| Compound | $E_g$ (eV) |
|---|---|
| PdPS | 1.4 |
| ZrS3 | 2.1 |